Ge₂Zr is a metal (Eg = 0 eV). Consider GeO₂ (rutile), which has a band gap of approximately 4.68 eV.